KAlSi3O8 (orthoclase, 293 to 673 K) by measurement -> volume thermal expansion coefficient 15.4 10⁻⁶/K
MgSiO3 (Pbca, enstatite, 300 K) by measurement -> volume thermal expansion coefficient 25 10⁻⁶/K
SiO2 (β-quartz, 873 to 1173 K) by measurement -> volume thermal expansion coefficient -6 10⁻⁶/K
Mg (298 K) by measurement -> volume thermal expansion coefficient 75.6 10⁻⁶/K
FeAl2O4 (Fd-3m, spinel, 298 K) by measurement -> volume thermal expansion coefficient 18.4 10⁻⁶/K
(NH4)4P2O7 (78 to 291 K) by measurement -> volume thermal expansion coefficient 60 10⁻⁶/K
Mg2SiO4 (Pnma, forsterite) by measurement -> volume thermal expansion coefficient 44 10⁻⁶/K
FeF2 (P42/mnm, rutile, 683 K) by measurement -> volume thermal expansion coefficient 46.4 10⁻⁶/K